Values from experiment

LiH (natural Li isotopes, adiabatic, 298 K) by measurement -> elastic constant C12 14.76 GPa
Mg1.7Fe0.22SiH0.16O4 (Fd-3m, ringwoodite, hydrous, about 1 wt% H2O; least-squares inversion, 298 K) by measurement -> elastic constant C12 116 GPa